Experimental results

By experiment, one obtains for Ge (tabulated as surface binding energy, taken equal to cohesive energy) a cohesive energy of 3.85 eV per atom.
Measurements on BN (cubic, corrected for zero-point energy) yield a cohesive energy of 6.5 eV per atom.
By experiment, one obtains for Pt (sublimation energy at 0 K, 0 K) a cohesive energy of 5.41 eV per atom.
Measurements on Al2O3 yield a cohesive energy of 6.386 eV per atom.
By experiment, one obtains for Al a cohesive energy of 3.24 eV per atom.
Measurements on Fe0.95O (cubic, atomization enthalpy at 298 K, 298 K) yield a cohesive energy of 4.84 eV per atom.
By experiment, one obtains for Rn (0 K) a cohesive energy of 0.198 eV per atom.
Measurements on Re (0 K) yield a cohesive energy of 8.3 eV per atom.
Measurements on Ag (sublimation energy) yield a cohesive energy of 2.91 eV per atom.
By experiment, one obtains for Si (experimental reference value) a cohesive energy of 4.63 eV per atom.
By experiment, one obtains for LiCl (Fm-3m, NaCl type) a cohesive energy of 3.58 eV per atom.
By experiment, one obtains for Ge (diamond) a cohesive energy of 3.84 eV per atom.
By experiment, one obtains for Nb (0 K) a cohesive energy of 7.47 eV per atom.
Measurements on NaCl yield a cohesive energy of 3.15 eV per atom.
Measurements on Ta (tabulated as surface binding energy, taken equal to cohesive energy) yield a cohesive energy of 8.1 eV per atom.
By experiment, one obtains for CsBr a cohesive energy of 3.05 eV per atom.
By experiment, one obtains for Ni (sublimation enthalpy) a cohesive energy of 4.45 eV per atom.
Measurements on S (experimental) yield a cohesive energy of 2.85 eV per atom.
By experiment, one obtains for Al (heat of vaporization at room temperature, 298 K) a cohesive energy of 3.21 eV per atom.
By experiment, one obtains for Pd (sublimation enthalpy to monatomic gas at 298 K, 298 K) a cohesive energy of 4.0762 eV per atom.
Measurements on Ge (0 K) yield a cohesive energy of 3.87 eV per atom.
By experiment, one obtains for PbCl2 a cohesive energy of 2.7 eV per atom.
By experiment, one obtains for AlCl3 a cohesive energy of 3.59 eV per atom.
By experiment, one obtains for Ar (fcc) a cohesive energy of 0.08 eV per atom.
Measurements on Pr yield a cohesive energy of 3.9 eV per atom.
By experiment, one obtains for ZnS (F-43m, sphalerite) a cohesive energy of 3.17 eV per atom.
By experiment, one obtains for Na (sublimation energy at 298 K, 298 K) a cohesive energy of 1.13 eV per atom.
Measurements on Sc (heat of sublimation to atoms) yield a cohesive energy of 3.9 eV per atom.
Measurements on BaF2 (Fm-3m, fluorite) yield a cohesive energy of 5.29 eV per atom.
Measurements on HfO2 yield a cohesive energy of 7.815 eV per atom.
By experiment, one obtains for WO2 a cohesive energy of 6.71 eV per atom.
Measurements on V (sublimation energy) yield a cohesive energy of 5.3 eV per atom.